Reported measurements

[experimental] CdTe (acceptor, A center, I on Te site, for Cd vacancy-I complex): defect level above the valence band = 128 meV